Laboratory data

- NbSi2 (hexagonal): density (experimental) 5660 kg/m³
- Th (α, 700 K): density (experimental) 11550 kg/m³
- MgSiO3 (Pbca, enstatite (orthopyroxene), 290 K): density (experimental) 3204 kg/m³
- Mn (I-43m, α, 293 K): density (experimental) 7470 kg/m³
- TiO2 (P42/mnm, rutile, 100 K): density (experimental) 4280 kg/m³
- SiC (hexagonal, 298 K): density (experimental) 3211 kg/m³
- NH4SCN (293 K): density (experimental) 1300 kg/m³
- BeBr2 (293 K): density (experimental) 3460 kg/m³
- Al2O3 (polycrystal, 293 K): density (experimental) 3975 kg/m³
- Mn3O4 (293 K): density (experimental) 4856 kg/m³
- Fe(OH)3 (P21/c, monoclinic): density (experimental) 3120 kg/m³
- Au (1000 K): density (experimental) 18650 kg/m³